{"formula": "CuO (film, 1s, oxide layer on copper, for O)", "source": "experimental", "core-level binding energy [eV]": 529.3}